Task: give the experimental result for ThAs2 (orthorhombic ZrAs2 type, low-temperature form).
Answer: unit cell a = 7.29 Å, b = 9.78 Å, c = 4 Å

Task: give the experimental result for AlN (film, epitaxial on Cu(111)).
Answer: unit cell a = 3.106 Å, c = 4.984 Å